Measured properties

As measured, Co0.969Mo0.031 (well annealed, 5 wt% Mo, provisional values, 400 K) is found to have a linear thermal expansion coefficient of 10.2 10⁻⁶/K.